Laboratory data

By experiment, one obtains for Rh3Pb2S2 (rhodplumsite) a density of 9.7 g/cm³.
Measurements on Pd (initial density of shock-test sample) yield a density of 12 g/cm³.
By experiment, one obtains for DySF (P4/nmm, tetragonal PbFCl type) a density of 7.3 g/cm³.
By experiment, one obtains for ZnSeO4(H2O)5 (triclinic) a density of 2.6 g/cm³.